Measured properties

## CaMg2Al(SiAl3O10)(OH)2 (clintonite)
Lab-measured results
birefringence: 0.012

## AlPO4(H2O)2 (at 589 nm, variscite)
Lab-measured results
birefringence: 0.031

## Al2O3 (R-3c, at 400 nm, sapphire)
Lab-measured results
birefringence: 0.0085

## ZrSiO4 (I41/amd, at 589 nm, zircon, normal (non-metamict) zircon)
Lab-measured results
birefringence: 0.058

## BaSO4 (Pnma, baryte, approximate, maximum birefringence)
Lab-measured results
birefringence: 0.012

## CuS (P63/mmc, at 589 nm, covellite)
Lab-measured results
birefringence: 0.15

## SiC (P63mc, at 589 nm, 6H)
Lab-measured results
birefringence: 0.05

## KBe2BO3F2 (at 200 nm)
Lab-measured results
birefringence: 0.08